Experiment gives Fe3Sn a Curie temperature of 725 K. Experiment gives Co1.4Zn0.6TiO4 (Fd-3m, ceramic, spinel) a Curie temperature of 31 K. Experiments find that DyFe1.2Mn0.8 (Fd-3m, powder, C15 (MgCu2 type)) has a Curie temperature of 318 K. Experiments find that Ni53.96Mn21.86Ga24.18 (powder, on heating, after ordering anneal) has a Curie temperature of 349 K. Experiment gives NdOs4P12 (Im-3, filled skutterudite) a Curie temperature of 1.1 K. Experiment gives CoS2 a Curie temperature of 122 K. Experiment gives Ni (film, (111) face, 2 monolayers thick on W(110)) a Curie temperature of 325 K. Experiment gives CeRh3B2 a Curie temperature of 117 K. Experiments find that Dy(BrO3)3(H2O)9 has a Curie temperature of 0.17 K. Experiments find that Rh1.2Co0.8MnSn (Fm-3m, L2_1 Heusler) has a Curie temperature of 666 K. Experiments find that FeCr2S4 (spinel) has a Curie temperature of 193 K. Experiments find that La0.7Sr0.3MnO3 has a Curie temperature of 364 K.